Laboratory data

Q: What unit cell has been measured for PbTiO3 (tetragonal perovskite, 298 K)?
A: a = 3.903 Å, c = 4.144 Å.

Task: give the experimental result for CdTe.
Answer: unit cell a = 6.47 Å

Task: give the experimental result for W2N (fcc).
Answer: unit cell a = 4.118 Å

Task: give the experimental result for Tb4NiB13 (P4/mnc, 298 K).
Answer: unit cell a = 7.227 Å, c = 7.535 Å

Task: give the experimental result for YbNi7B3 (I41/amd, 298 K).
Answer: unit cell a = 7.674 Å

Q: What unit cell has been measured for MgK(PO3)3 (R3)?
A: a = 10.17 Å, c = 7.011 Å.

Q: What unit cell has been measured for PbSiO3 (alamosite)?
A: a = 12.27 Å, b = 7.03 Å, c = 11.28 Å.

Task: give the experimental result for Fe3O4 (cubic cell).
Answer: unit cell a = 8.37 Å

Task: give the experimental result for Rb2S (Fm-3m, antifluorite).
Answer: unit cell a = 7.65 Å

Task: give the experimental result for Y6O5F8 (fluorite-derived ordered superstructure, long-period superstructure repeat, ideal composition of assigned stacking).
Answer: unit cell c = 33.1 Å

Q: What unit cell has been measured for ErNi2B2C (I4/mmm, 298 K)?
A: a = 3.5 Å.

Q: What unit cell has been measured for PtSn (hexagonal)?
A: a = 4.111 Å, c = 5.439 Å.

Q: What unit cell has been measured for SrNd2O4 (CaFe2O4 type)?
A: a = 10.157 Å, b = 12.211 Å, c = 3.571 Å.

Task: give the experimental result for Nd2Ti3O9 (I4/mmm, layered perovskite-related).
Answer: unit cell a = 3.833 Å, c = 24.363 Å

Task: give the experimental result for FeOOH (powder, δ).
Answer: unit cell c = 4.53 Å

Task: give the experimental result for K2Sn(OH)6 (R-3, Na2Sn(OH)6 type).
Answer: unit cell c = 12.78 Å